InN (P63mc, wurtzite, 298 K) by measurement -> unit cell a = 3.545 Å, c = 5.703 Å
Pr2(SO4)3(H2O)8 by measurement -> unit cell a = 18.43 Å, b = 6.88 Å, c = 13.67 Å
Pb0.92Mn0.08Te (Fm-3m, NaCl type) by measurement -> unit cell a = 6.417 Å
Al3Mn (orthorhombic) by measurement -> unit cell b = 12.56 Å